- Sb2S3 (film, orthorhombic, N2 plasma treated 30 min, nanocrystalline, direct-transition plot, Tauc plot): optical gap (experimental) 1.8 eV
- ZnO (film, direct, Al-doped (about 2% Al2O3), sputtered in Ar with 1.24% O2, Tauc plot): optical gap (experimental) 3.13 eV
- GaN0.03P0.8As0.17 (film, layer on GaP, lattice mismatch 0.08%, optical absorption): optical gap (experimental) 1.85 eV
- Cr(OH)3 (film, anodic passive film on chromium, photocurrent spectroscopy): optical gap (experimental) 2.4 eV